Q: What density has been measured for Mg1.89Fe0.11SiO4 (Pnma, forsterite, X-ray density, 293 K)?
A: 3.299 g/cm³.

Task: give the experimental result for MgSiO3 (perovskite).
Answer: density 4.104 g/cm³